compound & method & unit cell \\
\hline
Mn (I4/mmm, γ, face-centred tetragonal cell, 4 atoms, 298 K) & experiment & a = 3.77 Å, c = 3.54 Å \\
HoAu2 (I4/mmm, C11 type) & experiment & a = 3.675 Å \\
NaZn(OH)3 (P42/mbc, tetragonal) & experiment & a = 10.86 Å, c = 5.35 Å \\
Cr7C3 (trigonal) & experiment & a = 13.98 Å, c = 4.52 Å \\
Na2ZnSn2S6 (orthorhombic) & experiment & b = 23.556 Å \\
Pd3SbTe4 (Fm-3m, borovskite) & experiment & a = 5.79 Å \\
Al2SiO5 (andalusite) & experiment & a = 7.76 Å, b = 7.9 Å, c = 5.56 Å \\
Cr4Al13Si4 (F-43m, α) & experiment & a = 10.917 Å \\
Sr2P4O8S4(H2O)10 & experiment & a = 8.111 Å, b = 8.631 Å, c = 8.855 Å \\
Al2SiO5 (sillimanite) & experiment & a = 7.486 Å, c = 5.775 Å \\
V3Si (cubic) & experiment & a = 4.712 Å \\
Rb18Cu31Cl49 (I-43d) & experiment & a = 21.22 Å \\